Measured properties

Cs4GeP4Se12 (orthorhombic) by measurement -> unit cell a = 14.327 Å, b = 7.62 Å, c = 24.63 Å